Ti (polycrystal, beta, for W, 1173 to 1523 K) | experimental | activation energy of diffusion 43.9 kcal/mol
Cu0.92Be0.08 (for Be, 1073 K) | experimental | activation energy of diffusion 37 kcal/mol
Ag (for In, 773 to 1173 K) | experimental | activation energy of diffusion 40.8 kcal/mol
Zn (for Hg, in the basal plane, 533 to 686 K) | experimental | activation energy of diffusion 20.18 kcal/mol
Mo0.75W0.25 (for Mo, 1973 to 2573 K) | experimental | activation energy of diffusion 95 kcal/mol
Fe (polycrystal, bcc, for Co, 1073 to 1172 K) | experimental | activation energy of diffusion 55.9 kcal/mol
W (polycrystal, for C, 1473 to 1873 K) | experimental | activation energy of diffusion 53.5 kcal/mol
RbAg4I5 (for Ag, 298 to 423 K) | experimental | activation energy of diffusion 2 kcal/mol